[measured] BaMn2Fe16O27 (W-type hexaferrite): Curie temperature = 415 °C
[measured] BaFe12O19 (ceramic): Curie temperature = 450 °C
[measured] Y3Fe5O12 (garnet): Curie temperature = 292 °C
[measured] Ni: Curie temperature = 368 °C
[measured] Fe2O3 (γ, inverse spinel): Curie temperature = 575 °C
[measured] Ni0.995Mn0.005 (polycrystal): Curie temperature = 344 °C
[measured] Fe0.966Rh0.034: Curie temperature = 757 °C
[measured] Fe3B: Curie temperature = 540 °C
[measured] FeOOH (goethite (α), weak ferromagnetism of an antiferromagnet, approximate): Curie temperature = 120 °C
[measured] Fe4N: Curie temperature = 500 °C
[measured] Ni0.963Si0.037: Curie temperature = 234 °C
[measured] MnGaGe: Curie temperature = 185 °C
[measured] Co0.94W0.06 (cobalt solid solution): Curie temperature = 865 °C
[measured] Fe62Ni16Si8B14 (amorphous): Curie temperature = 460 °C
[measured] Fe3Co72P16B6Al3 (amorphous): Curie temperature = 260 °C
[measured] Zn0.27Fe2.73O4 (Fd-3m, powder, spinel, fine-grained, crystallites about 60 nm): Curie temperature = 480 °C